Laboratory data

When AgO (298 K) is measured, the formation enthalpy is -2.7 kcal/mol. Researchers measured ZrO(NO3)2(H2O)3 (298 K) and found that its formation enthalpy is -527 kcal/mol. Researchers measured AlF3 and found that its formation enthalpy is -360 kcal/mol. When KMg3AlSi3O10F2 (298 K) is measured, the formation enthalpy is -1500 kcal/mol. When Ni3Al (Pm-3m, L1_2) is measured, the formation enthalpy is -37 kcal/mol. When UO2.25 (298 K) is measured, the formation enthalpy is -270 kcal/mol. When MnSO4(H2O)4 (from decomposition pressures and heats of solution, 298 K) is measured, the formation enthalpy is -539 kcal/mol. When ZnSO4(H2O)7 (goslarite, 298 K) is measured, the formation enthalpy is -736 kcal/mol.